The accepted value for the band gap of SnBr₂ is about 3.4 eV.

Consider AgBr, which has a band gap of 2.6 eV.